- CoCrFeNiAl0.3Cu0.7Si0.1B0.15 (film, fcc, laser-clad coating, 0.5 kgf load, dendritic segregation): Vickers hardness (experimental) 312 kgf/mm²
- Dy (polycrystal, approximate, evaluated value, 298 K): Vickers hardness (experimental) 55 kgf/mm²
- Cr3C2 (orthorhombic, 50 g load): Vickers hardness (experimental) 1400 kgf/mm²
- Ta (polycrystal, commercially pure, electron-beam melted): Vickers hardness (experimental) 110 kgf/mm²
- PbTe (altaite): Vickers hardness (experimental) 51 kgf/mm²
- Rh0.65Cu0.35 (microhardness, HV0.02, Rh removed from surface): Vickers hardness (experimental) 554 kgf/mm²
- Fe80Si10B10 (amorphous): Vickers hardness (experimental) 813 kgf/mm²
- Al82La8Ni10 (amorphous): Vickers hardness (experimental) 320 kgf/mm²
- Eu (polycrystal, approximate, evaluated value, 298 K): Vickers hardness (experimental) 20 kgf/mm²
- TiB2 (hexagonal): Vickers hardness (experimental) 3370 kgf/mm²
- Nb2Be17: Vickers hardness (experimental) 1000 kgf/mm²
- W (approximate): Vickers hardness (experimental) 400 kgf/mm²
- VC (HV1, average value): Vickers hardness (experimental) 2800 kgf/mm²
- Pd (Fm-3m, fcc, annealed): Vickers hardness (experimental) 41 kgf/mm²
- NdB66 (polycrystal, 200 g load): Vickers hardness (experimental) 3910 kgf/mm²
- Mo0.961Hf0.039 (300 K): Vickers hardness (experimental) 301 kgf/mm²
- Zr0.92Tm0.08O1.96 (polycrystal, tetragonal, arc-melted, 50 g load, nominal composition): Vickers hardness (experimental) 1900 kgf/mm²
- ZrB (Fm-3m, NaCl type): Vickers hardness (experimental) 3600 kgf/mm²
- CuFeS2 (chalcopyrite, natural mineral, 100 g load): Vickers hardness (experimental) 194 kgf/mm²
- Re (annealed): Vickers hardness (experimental) 280 kgf/mm²
- W (polycrystal, 100 g load, rolled and recrystallized): Vickers hardness (experimental) 401 kgf/mm²
- Al2O3 (ceramic, about 99.6% pure alumina substrate): Vickers hardness (experimental) 1600 kgf/mm²
- Ta0.99W0.01 (polycrystal, HV1, wire annealed 1140 °C 35 min): Vickers hardness (experimental) 162 kgf/mm²
- Fe62Cr12Mo8C18 (amorphous, 298 K): Vickers hardness (experimental) 900 kgf/mm²
- MgO (Fm-3m, rock salt type): Vickers hardness (experimental) 750 kgf/mm²
- W (film, electrodeposited coating, 2.15% porosity): Vickers hardness (experimental) 488 kgf/mm²
- WC (hexagonal): Vickers hardness (experimental) 2080 kgf/mm²
- Nb (polycrystal, bcc, 99.9 wt%, recrystallized): Vickers hardness (experimental) 115 kgf/mm²
- NbB2 (P6/mmm, AlB2 type): Vickers hardness (experimental) 2600 kgf/mm²
- W (polycrystal, sintered rod, swaged and annealed at 1590 C, 99.95% pure): Vickers hardness (experimental) 360 kgf/mm²
- VC (298 K): Vickers hardness (experimental) 2800 kgf/mm²
- SiC: Vickers hardness (experimental) 3000 kgf/mm²